Values from experiment

| composition | pressure slope of the gap [meV/GPa], experimental |
|---|---|
| GaP (indirect gap) | -14 |
| ZnSe (F-43m, zincblende, direct gap) | 70 |